Laboratory data

According to lab measurements, Ni50Mn36Sn14 (4O martensite) has a unit cell of a = 8.584 Å, b = 5.602 Å, c = 4.362 Å.

In the laboratory, Ce6Ga3.33S14 (Ce6Al3.33S14 type) shows a unit cell of a = 10.03 Å, c = 6.08 Å.

According to lab measurements, PtSe2 (hexagonal) has a unit cell of a = 3.75 Å, c = 5.06 Å.

According to lab measurements, Ge3SnSb2Te7 (trigonal) has a unit cell of a = 4.25 Å, c = 73.468 Å.

According to lab measurements, Cu2GeSe3 (cubic) has a unit cell of a = 5.55 Å.

In the laboratory, Y5Si3 (P63/mcm, Mn5Si3 type) shows a unit cell of a = 8.403 Å, c = 6.303 Å.

In the laboratory, Al4.05Fe0.43Si1.52O9.76 (mullite, 10.3 wt% Fe2O3) shows a unit cell of a = 7.574 Å, b = 7.726 Å, c = 2.9 Å.

In the laboratory, MgCa2(CO3)2(B(OH)4)2(H2O)4 (carboborite) shows a unit cell of a = 11.011 Å, b = 6.674 Å, c = 10.692 Å.

According to lab measurements, Y2Si3O3N4 (P-421m, melilite (akermanite type)) has a unit cell of a = 7.597 Å, c = 4.908 Å.

According to lab measurements, CaMg(CO3)2 (R-3, dolomite) has a unit cell of c = 16.02 Å.

According to lab measurements, CsZnTbSe3 (orthorhombic, 153 K) has a unit cell of a = 4.151 Å, b = 15.785 Å, c = 10.963 Å.

In the laboratory, TaS2 (hexagonal, six-layer) shows a unit cell of a = 3.33 Å, c = 35.85 Å.